Measured properties

- Ho (3p1/2, for Ho): core-level binding energy (measured) 1923 eV